compound	unit cell (lab-measured)
Bi0.5Sb1.5Te3 (R-3m, powder, rhombohedral, ball-milled at 500 rpm)	a = 4.295 Å, c = 30.477 Å
Li3NiCoMnO5.88F0.12 (R-3m, powder, α-NaFeO2 type)	a = 2.865 Å, c = 14.252 Å
Na1.34Zr0.66P2O7	a = 6.867 Å, b = 12.345 Å, c = 27.527 Å
CdS (hP4)	a = 4.15 Å
PoO2 (Fm-3m, fluorite type)	a = 5.637 Å
NbI4 (α, orthorhombic cell, Z = 8)	a = 7.67 Å, b = 13.28 Å, c = 13.93 Å
NiTi	a = 2.998 Å
Mg2Si (CaF2 type)	a = 6.403 Å
Cu3AsS3.25 (tennantite)	a = 10.21 Å
H3PO4 (monoclinic, 298 K)	a = 5.8 Å
Cs2PuCl6	a = 7.44 Å, c = 6.04 Å
RbSm2Fe4As4O2 (I4/mmm, 12442)	a = 3.921 Å, c = 31.381 Å
Ag0.4Cu1.6Se (Fm-3m, FCC, 673 K)	a = 5.906 Å
Mn3.8Sn (P63/mmc, D0_19 (Ni3Sn type))	a = 5.64 Å, c = 4.52 Å
Er0.8Pr1.2Co13Fe4 (P63/mmc, Th2Ni17 type)	a = 8.389 Å, c = 8.226 Å
Ge7Sb2Te10 (trigonal)	a = 4.237 Å
(UO2)2SiO4(H2O)2 (powder, soddyite)	a = 8.297 Å, b = 11.219 Å, c = 18.661 Å
Li0.105Zn0.895 (β)	a = 2.79 Å, c = 4.4 Å
Ba(Fe0.33Nb0.67)O3 (perovskite)	a = 4.085 Å
GaSe (ε)	a = 3.743 Å
Nb2Mn4O9 (P-3c1, Nb2Mn4O9 type)	a = 5.335 Å, c = 14.32 Å
CeRh (CrB type)	b = 10.966 Å
BaSO4 (baryte, natural crystal, about 1% Pb on Ba site)	a = 8.884 Å, b = 5.457 Å, c = 7.157 Å
Cr2Ta (Fd-3m, low-temperature, MgCu2 type)	a = 6.961 Å